compound	formation enthalpy (measured) [kcal/mol]
Sb2O3	-163
LiBH4 (orthorhombic, 298 K)	-44.1
Ag2O (cubic, 298 K)	-7.2
CuF2 (298 K)	-131.2
Hg2Na3 (298 K)	-20.7
HgCl (298 K)	-31.84
P3N5 (from colourless (white) P)	-81.5
CsH (298 K)	-12
UAl3 (298 K)	-27.3
PbI2 (CdI2 type, 298 K)	-41.86
NpO3(H2O) (298 K)	-332.4
CdS (298 K)	-37.6